Reported measurements

[lab-measured] Be (298 K): resistivity = 3.7 μΩ cm
[lab-measured] Fe0.71Ni0.29 (polycrystal, 293 K): resistivity = 85 μΩ cm
[lab-measured] Np (polycrystal, residual resistivity subtracted, 200 K): resistivity = 102 μΩ cm
[lab-measured] In (slightly distorted fcc, conductivity, 273 K): resistivity = 8.3 μΩ cm
[lab-measured] TiC (ceramic, 1473 K): resistivity = 150 μΩ cm
[lab-measured] CoGe2: resistivity = 35 μΩ cm
[lab-measured] La (polycrystal, 1173 K): resistivity = 126 μΩ cm
[lab-measured] Ag0.972Pt0.028 (5 wt% Pt): resistivity = 3.8 μΩ cm
[lab-measured] Pt (bulk): resistivity = 9.6 μΩ cm
[lab-measured] Fe (1273 K): resistivity = 117 μΩ cm
[lab-measured] W (300 K): resistivity = 5.8 μΩ cm
[lab-measured] Mo0.324W0.676 (293 K): resistivity = 8 μΩ cm